- Pb6Bi2S9 (aschamalmite): unit cell (measured) a = 13.71 Å, b = 4.09 Å, c = 31.43 Å
- YbBO3 (vaterite type, orthorhombic cell, possibly hexagonal): unit cell (measured) a = 3.732 Å, b = 6.464 Å, c = 8.74 Å
- (Ni0.852Co0.148)3(Al0.783Ti0.129Nb0.088) (powder, γ′, extracted from superalloy, simplified composition): unit cell (measured) a = 3.589 Å
- CsO2 (tetragonal): unit cell (measured) a = 6.293 Å
- Mg2TiO4: unit cell (measured) a = 8.42 Å
- CoCs3Br5 (I4/mcm, tetragonal): unit cell (measured) a = 9.62 Å, c = 15.16 Å
- Pb3(SeO3)Cl4(H2O) (orlandiite, triclinic): unit cell (measured) b = 8.428 Å
- Pb3Bi2S6 (lillianite): unit cell (measured) a = 13.535 Å, b = 20.451 Å, c = 4.104 Å